Experimental results

compound, source, Grüneisen parameter
MgO (at normal volume (V/V0 = 1)), lab-measured, 1.4
"RbI (Fm-3m, rock salt, 298 K)", lab-measured, 1.5
Pb (298 K), lab-measured, 2.5
"RbBr (Fm-3m, NaCl structure, low-temperature limit (T to 0 K))", lab-measured, -0.03
"Al (from thermal expansion data, 298 K)", lab-measured, 2.2
Li (298 K), lab-measured, 0.98
"Si (high-temperature limit, 1000 K)", lab-measured, 0.56
InSb, lab-measured, 0.8
"Y2O3 (polycrystal, cubic, 298 K)", lab-measured, 1.2
"V (heat capacity taken from Debye model, 298 K)", lab-measured, 1.4
"Fe2O3 (R-3c, polycrystal, α-Al2O3 type (trigonal), 298 K)", lab-measured, 2